When CeRu3B2 (P6/mmm, hexagonal CeCo3B2 type) is measured, the unit cell is c = 2.991 Å.